ZnS (for Cu) was studied experimentally, and its activation energy of diffusion equals 0.79 eV. As measured, GaAs (for Mn, 700 to 1250 K) is found to have an activation energy of diffusion of 1.7 eV. Nb (effective, alloy with 0.4 at.% H and 0.8 at.% N, for H, 250 to 330 K) was studied experimentally, and its activation energy of diffusion equals 0.119 eV. Al (Fm-3m, fcc, lattice self-diffusion, for Al) was studied experimentally, and its activation energy of diffusion equals 1.28 eV. Si (Ge powder source, for Ge) was studied experimentally, and its activation energy of diffusion equals 5.28 eV. Si (low dopant concentration, for Tl) was studied experimentally, and its activation energy of diffusion equals 3.9 eV. Fe (α, for C) was studied experimentally, and its activation energy of diffusion equals 0.87267 eV. As measured, In (for In, along c) is found to have an activation energy of diffusion of 0.81091 eV. Si3N4 (polycrystal, α, for Si) was studied experimentally, and its activation energy of diffusion equals 4.9 eV. Si (for Al, 1353 to 1648 K) was studied experimentally, and its activation energy of diffusion equals 3.47 eV. As measured, Mg2SiO4 (MgO buffered, uncertainty 1.72 eV, for Mg, along [010], 1373 to 1723 K) is found to have an activation energy of diffusion of 4.69 eV. Se (amorphous, for Sn) was studied experimentally, and its activation energy of diffusion equals 0.39 eV. As measured, Ag (dilute impurity diffusion, for Pb) is found to have an activation energy of diffusion of 1.65 eV. As measured, Li3NiMnCoO6 (ceramic, for Li, 383 to 623 K) is found to have an activation energy of diffusion of 0.85 eV. As measured, CdTe (independent of Cd vapour pressure, for Fe, 900 to 1173 K) is found to have an activation energy of diffusion of 0.77 eV. LiNbO3 (Y-cut, for Ti) was studied experimentally, and its activation energy of diffusion equals 2.2 eV.